- FeO(OH) (Pnma, goethite, magnetic ordering temperature): Néel temperature (measured) 400 K
- FePO4 (trigonal): Néel temperature (measured) 25 K
- Cr0.94Ru0.06: Néel temperature (measured) 568 K
- ErRu2Si2: Néel temperature (measured) 5 K